Laboratory data

By experiment, one obtains for TlI (yellow orthorhombic, to CsCl type) a transition pressure of 4.7 kbar. By experiment, one obtains for SiO2 (coesite, to stishovite (rutile), 1273 K) a transition pressure of 85 kbar. Measurements on Ce (isostructural electronic transition with density change) yield a transition pressure of 7 kbar. Measurements on Ce (α'' (body-centred monoclinic), to tetragonal phase) yield a transition pressure of 120 kbar. By experiment, one obtains for Bi (I, to Bi II, pressure calibration fixed point, 298 K) a transition pressure of 25.5 kbar. By experiment, one obtains for BaMnO3 (BaMnO3-I, to BaMnO3-II, with heating) a transition pressure of 30 kbar. By experiment, one obtains for KC24 (stage 2, to stage 3 with denser C8K in-plane packing, 298 K) a transition pressure of 3.3 kbar. Measurements on NaCl (Fm-3m, B1, to B2 structure, under shock compression, along [111], 1125 K) yield a transition pressure of 231 kbar. Measurements on KBr (Fm-3m, B1 (NaCl type), to B2 (CsCl type), 296 K) yield a transition pressure of 18.1 kbar. Measurements on Ce (α', to body-centred tetragonal phase) yield a transition pressure of 122 kbar. Measurements on K2CrO4 (α, to γ, 273 K) yield a transition pressure of 26.2 kbar. Measurements on FeCl2 (R-3m, CdCl2 type, to CdI2 type, approximate) yield a transition pressure of 2 kbar. By experiment, one obtains for SmS (to metallic state) a transition pressure of 6 kbar. Measurements on KC8 (stage 3/2, approximate; to stage 2, coexisting with stage 1, 298 K) yield a transition pressure of 19 kbar. By experiment, one obtains for InP (F-43m, zincblende, to metallic high-pressure phase, 298 K) a transition pressure of 101 kbar. By experiment, one obtains for AlP (F-43m, zincblende, to high-pressure phase, on increasing pressure, 298 K) a transition pressure of 170 kbar. Measurements on Y2(Pt(CN)4)3(H2O)21 (to unspecified high-pressure phase, 295 K) yield a transition pressure of 5 kbar. By experiment, one obtains for CaCO3 (calcite II, to calcite III) a transition pressure of 18 kbar. By experiment, one obtains for Si (Fd-3m, diamond, to white tin structure, 293 K) a transition pressure of 120 kbar. By experiment, one obtains for ZnO (P63mc, wurtzite, to NaCl type) a transition pressure of 88.6 kbar. Measurements on MnF2 (P42/mnm, rutile, to CaF2 type, 773 K) yield a transition pressure of 14 kbar. By experiment, one obtains for CaCO3 (calcite, to calcite II) a transition pressure of 14 kbar. By experiment, one obtains for KCl (Fm-3m, rock salt, to CsCl structure, 298 K) a transition pressure of 19.3 kbar. Measurements on CeSb (Fm-3m, B1, to distorted B2 structure, midpoint of hysteresis (110 up, 60 down)) yield a transition pressure of 85 kbar.